Measured properties

| formula | density [g/cm³], experimental |
|---|---|
| Ru11B8 (orthorhombic, theoretical density) | 10.69 |